Laboratory data

Task: give the experimental result for SnTe (Fm-3m, B1, 298 K).
Answer: standard entropy 101 J/(mol K)

Task: give the experimental result for CaSO4 (298.15 K).
Answer: standard entropy 106.9 J/(mol K)

Q: What standard entropy has been measured for NaH (cubic, 298 K)?
A: 40 J/(mol K).

Task: give the experimental result for UO3 (298.15 K).
Answer: standard entropy 96.11 J/(mol K)

Task: give the experimental result for Na2S2O7 (298 K).
Answer: standard entropy 202.1 J/(mol K)

Q: What standard entropy has been measured for Ni3C (298.15 K)?
A: 106.3 J/(mol K).

Task: give the experimental result for SnSe (orthorhombic, 298 K).
Answer: standard entropy 98.1 J/(mol K)

Q: What standard entropy has been measured for NiSO4 (298 K)?
A: 92 J/(mol K).